La0.7Ca0.3MnO3 (film, pseudocubic, a-axis oriented film on MgO(100)) was studied experimentally, and its unit cell equals a = 3.86 Å.

As measured, PaAs (Fm-3m, NaCl type) is found to have a unit cell of a = 5.76 Å.

As measured, Gd1.14Fe4B4 (298 K) is found to have a unit cell of a = 7.06 Å.

As measured, Pb4(OH)4Pb(S2O3)3 (cubothioplumbite, cubic) is found to have a unit cell of a = 14.92 Å.

Gd3Co11B4 (P6/mmm, Ce3Co11B4 type, 298 K) was studied experimentally, and its unit cell equals a = 5.08 Å.

CdV2O6(H2O)4 was studied experimentally, and its unit cell equals a = 13.61 Å, b = 10.5 Å, c = 7.18 Å.

As measured, CsSc(SO4)2 (P321, powder, trigonal, anhydrous alum type) is found to have a unit cell of c = 8.68 Å.

As measured, TbPtSn (P-62m, Fe2P type) is found to have a unit cell of a = 7.44 Å, c = 4 Å.

As measured, AlN (P63mc, wurtzite) is found to have a unit cell of a = 3.12 Å, c = 4.99 Å.

As measured, La2PdO4 (I4/mmm, powder) is found to have a unit cell of a = 4.05 Å, c = 12.62 Å.

As measured, CoRb2(PO3)4 (P21/n setting) is found to have a unit cell of a = 11.29 Å, b = 12.9 Å, c = 7.8 Å.

As measured, DyRu3B2 (P6/mmm, hexagonal CeCo3B2 type) is found to have a unit cell of c = 3.01 Å.

As measured, Gd (Im-3m, β, bcc, high-temperature phase, above 1260 C) is found to have a unit cell of a = 4.05 Å.

As measured, Rh0.8Co1.2MnSn (Fm-3m, L2_1 Heusler) is found to have a unit cell of a = 6.11 Å.

As measured, MgAlMnO4 (spinel) is found to have a unit cell of a = 8.18 Å.

As measured, (NH4)2BeF4 (III, orthorhombic, 133 K) is found to have a unit cell of a = 15.1 Å, b = 10.48 Å, c = 5.91 Å.